Reported measurements

## Ca4Al2Fe2O10 (at 589 nm, brownmillerite, minimum of anisotropic reflectance)
Experimental results
reflectance: 10.8 %

## Fe3O4 (at 589 nm, magnetite)
Experimental results
reflectance: 20.3 %

## Cu9Ag5HgS8 (at 440 nm, balkanite, R1, polished section)
Experimental results
reflectance: 35.4 %

## Pd (polycrystal, at 600 nm, fcc, polished, approximate, read from a curve)
Experimental results
reflectance: 62 %

## Fe3O4 (Fd-3m, magnetite, red light)
Experimental results
reflectance: 21 %

## Hg2Cl2 (at 33000 nm, residual-ray band)
Experimental results
reflectance: 8.3 %

## Co (at 476.8 nm, in the basal plane)
Experimental results
reflectance: 60.5 %

## FeAsS (at 600 nm, arsenopyrite, mean over grains, unpolarised, in air)
Experimental results
reflectance: 52.1 %